ZnTe (low temperature) | measured | band gap 2.39 eV
NaI | measured | band gap 5.8 eV
ZnSe (F-43m, zincblende, direct, 300 K) | measured | band gap 2.7 eV
CdS (298 K) | measured | band gap 2.5 eV
SmB66 (YB66 type, electrical conductivity) | measured | band gap 0.8 eV
In2O3 (indirect, 300 K) | measured | band gap 2.7 eV
InSe (300 K) | measured | band gap 1.3 eV
In0.84Ga0.16As0.34P0.66 (film, Zn-doped, p-type, LPE layer on InP, 300 K) | measured | band gap 1.14 eV